Researchers measured BN (ceramic, hot-pressed, density 2.12 g/cm3, may contain B2O3 flux, along parallel to pressing direction, 298 to 623 K) and found that its linear thermal expansion coefficient is 10 10⁻⁶/K.
When Al2O3 (sapphire, above 500 C) is measured, the linear thermal expansion coefficient is 8.9 10⁻⁶/K.
When AlN (ceramic, technical ceramic, >97% AlN, 298 to 1273 K) is measured, the linear thermal expansion coefficient is 5.1 10⁻⁶/K.
When InP (298 K) is measured, the linear thermal expansion coefficient is 4.8 10⁻⁶/K.
When Al2TiO5 (ceramic, small grain size, no microcracking) is measured, the linear thermal expansion coefficient is 7 10⁻⁶/K.
Researchers measured La0.8Sr0.2Co0.8Ni0.2O3 (perovskite) and found that its linear thermal expansion coefficient is 16 10⁻⁶/K.
Researchers measured CaSO4(H2O)2 (gypsum, along principal axis 2, 313 K) and found that its linear thermal expansion coefficient is 42 10⁻⁶/K.
When Al2O3 (abrasive grain) is measured, the linear thermal expansion coefficient is 8.6 10⁻⁶/K.
Researchers measured Al (commercial purity 2S, 293 to 373 K) and found that its linear thermal expansion coefficient is 24 10⁻⁶/K.
Researchers measured U3Si (δ, 1043 to 1203 K) and found that its linear thermal expansion coefficient is 17 10⁻⁶/K.
When BaPrCo1.6Ni0.4O6 (double perovskite, oxygen-deficient (O6-delta), wide-range average, may include chemical expansion, 303 to 1273 K) is measured, the linear thermal expansion coefficient is 21 10⁻⁶/K.
Researchers measured Cu (99.9+ purity) and found that its linear thermal expansion coefficient is 17 10⁻⁶/K.
When Be (polycrystal, cast and extruded, approximate) is measured, the linear thermal expansion coefficient is 12 10⁻⁶/K.
Researchers measured La1.5Pr0.5Cu0.95Al0.05O4 (ceramic, oxygen content 4+delta, 303 to 1273 K) and found that its linear thermal expansion coefficient is 14 10⁻⁶/K.
Researchers measured Al2O3 (polycrystal, 100 to 273 K) and found that its linear thermal expansion coefficient is 2.9 10⁻⁶/K.
When Y2Fe14B (paramagnetic, above Curie temperature, along a) is measured, the linear thermal expansion coefficient is 13 10⁻⁶/K.